Experimental results

| composition | refractive index, measured |
|---|---|
| Na2HAsO4(H2O)12 (at 535 nm, middle principal value) | 1.5 |
| Gd3Ga5O12 (at 1064 nm, garnet) | 1.9 |
| Dy2O3 | 2.1 |
| K2U6O19(H2O)11 (at 589 nm, compreignacite, greatest principal value) | 1.8 |
| Be(OH)2 (at 589 nm, middle principal value) | 1.5 |
| SiO2 (amorphous, film, PECVD at 380 C, typical value) | 1.5 |
| NaAl3(PO4)2(OH)4 (P21/c, at 589 nm, brazilianite, greatest principal value) | 1.6 |
| VSi2 (P6222, at 12398 nm, C40, in the basal plane) | 9.1 |
| K2SO4 (at 656 nm, orthorhombic, least principal value) | 1.5 |
| Ca4Al2O7(H2O)13 (at 589 nm, in the basal plane) | 1.5 |
| U(MoO4)2(OH)2(H2O)2 (at 589 nm, iriginite) | 1.9 |
| Sb2S3 (Pnma, at 610 nm, stibnite, larger of two measured principal indices) | 4.9 |
| ZnO | 2.1 |
| Na2SO3 (at 589 nm, hexagonal, single listed value) | 1.6 |
| Fe(UO2)2(PO4)2(H2O)8 (P21/m, at 589 nm, bassetite, synthetic, middle principal value) | 1.6 |
| BaSiO3 (at 656.3 nm, orthorhombic, least principal value) | 1.7 |
| Mg1.6Fe0.4SiO4 (Pnma, at 589 nm, olivine, least principal value) | 1.7 |
| Sc2O3 (film, at 900 nm, substrate at 523-573 K) | 1.9 |
| Si (at 1200 nm, 750 K) | 3.6 |
| Li3PO4 (Pmn21, at 589 nm, lithiophosphate, greatest principal value) | 1.6 |
| LiNa5(PO4)2 (P212121, at 589 nm, olympite, least principal value) | 1.5 |
| Be (film, at 546.1 nm, evaporated film, possibly containing oxide or nitride) | 2.7 |
| Mn (at 1215 nm) | 3.5 |
| SiO2 (amorphous, at 230.2 nm, vitreous silica, type III silica, 299 K) | 1.5 |